| composition | band gap [eV], lab-measured |
|---|---|
| AlN (hexagonal) | 6.0 |
| ZnS (thermal gap from intrinsic semiconduction, intrinsic conductivity) | 3.77 |
| SiC (6H, indirect) | 2.98 |
| CaS (Fm-3m, rock salt, indirect) | 4.8 |
| GaN (P63mc, wurtzite, direct, 300 K) | 3.45 |
| Al0.8Ga0.2Sb (cast ingot, p-type 8.6e17 to 2.8e18 cm-3, optical, 300 K) | 1.49 |
| Cu3B2O6 | 2.16 |
| Li2SrSnS4 (tetragonal) | 3.1 |
| GaAs (semi-insulating) | 1.5 |
| I | 1.24 |
| AlN (P63mc, wurtzite, direct, at zone centre, 298 K) | 6.2 |
| B0.33Ga0.67As (direct, 2.8 wt% B, diode emission, 300 K) | 1.27 |